LiInSe₂ has a band gap of around 2.86 eV. Cu₃YSe₃ is a semiconductor. Its band gap is 0.88 eV.